Values from experiment

[lab-measured] Zn (3d3/2, for Zn): core-level binding energy = 10.2 eV
[lab-measured] Ag0.75Au0.25 (3p3/2, for Ag): core-level binding energy = 572.9 eV
[lab-measured] NaF (F 1s, for F): core-level binding energy = 684.7 eV
[lab-measured] NiO (film, 1s, lattice oxygen, for O): core-level binding energy = 529.4 eV
[lab-measured] Cd (N1 (4s), for Cd): core-level binding energy = 108 eV
[lab-measured] HgS (4f7/2, for Hg): core-level binding energy = 100.6 eV
[lab-measured] Hf2InC (4f, for Hf): core-level binding energy = 13 eV
[lab-measured] FeWO4 (2p3/2, for Fe): core-level binding energy = 711.5 eV